| formula | bulk modulus [GPa], lab-measured |
|---|---|
| LiYF4 | 81 |
| Ir (298 K) | 366 |
| Al (isothermal, 450 K) | 68 |
| Mg2SiO4 (Pnma, forsterite) | 120 |
| Ni (polycrystal, unmagnetised, hard, approximate, 293 K) | 188 |
| BN (tetrahedral) | 369 |
| InSb (from single-crystal elastic constants, 298 K) | 47 |
| TiNi (Pm-3m, B2) | 140 |
| NaF (6-coordinate) | 46 |
| Ti (polycrystal, 99.0% Ti, annealed bar) | 110 |
| Fe0.72Pt0.28 (adiabatic, ferromagnetic state, 298 K) | 120 |
| Cd (P63/mmc, hcp, isothermal) | 46 |
| K0.8Na0.2AlSi3O8 (I4/m, hollandite-I, isothermal, K' = 4, 300 K) | 198 |
| In0.53Ga0.47As (F-43m, zincblende, lattice-matched to InP) | 69 |
| SiO2 (crystalline, molar volume 22.69 cm3, 298 K) | 38 |
| GdMnO3 (orthorhombic, Birch-Murnaghan fit to compression data, 298 K) | 190 |
| CaSiO3 (perovskite, isothermal, 298 K) | 232 |
| Mg2SiO4 (spinel, 300 K) | 184 |
| YBa2Cu3O6.93 (powder) | 123 |
| Fe (Im-3m, α (bcc), 300 K) | 167 |
| HfS2 | 32 |
| Ni (140 K) | 186 |
| MgO (isothermal, from equation-of-state fit, 300 K) | 161 |
| ZnO (P63mc, polycrystal, zincite, adiabatic, 99% dense, 298 K) | 139 |